Experimental results

Ni50Mn40Sn5Co5 (polycrystal, 4O orthorhombic martensite, melt-spun ribbon, 298 K) by measurement -> unit cell a = 8.83 Å, b = 5.82 Å, c = 4.27 Å
KPrSiSe4 (monoclinic) by measurement -> unit cell a = 6.74 Å, b = 6.94 Å, c = 8.99 Å